- UO2 (1373 K): Young's modulus (measured) 173 GPa
- Ni (Fm-3m, fcc): Young's modulus (measured) 210 GPa
- Be: Young's modulus (measured) 305 GPa
- Al2O3 (R-3c, ceramic, α, 99.9% pure, grain size 1-6 um, density 3.96 g/cm3): Young's modulus (measured) 366 GPa
- Ni (fcc): Young's modulus (measured) 210 GPa
- CaF2 (polycrystal, Irtran 3, hot-pressed, 773 K): Young's modulus (measured) 96.5 GPa
- Sn (polycrystal, tetragonal): Young's modulus (measured) 54.3 GPa
- Cu0.7Zn0.3 (polycrystal, α, hot-rolled plate): Young's modulus (measured) 110 GPa
- Y1.82Th0.09O2.91 (ceramic, single-phase Y2O3 + 9 mol% ThO2, under 1% porosity, 1360 K): Young's modulus (measured) 151.1 GPa
- SiC (ceramic, hot pressed, open porosity below 0.5%): Young's modulus (measured) 400 GPa
- Au (along [111], 293 K): Young's modulus (measured) 110 GPa
- Pd (unannealed, 258 K): Young's modulus (measured) 104.53 GPa